According to lab measurements, TaSi2 (congruent) has a melting point of 2040 °C.

According to lab measurements, MgCl2(H2O)6 (semi-congruent) has a melting point of 115 °C.

In the laboratory, Na4Sn (incongruent) shows a melting point of 405 °C.

According to lab measurements, UCl2Br2 has a melting point of 510 °C.